Laboratory data

Researchers measured SiH3I and found that its melting point is -57 °C. When TlBr (cubic) is measured, the melting point is 480 °C. Researchers measured Ti3AlN (cubic, incongruent, nitrogen-deficient) and found that its melting point is 1590 °C. When Na2(NO)2 (melt decomposes) is measured, the melting point is 300 °C.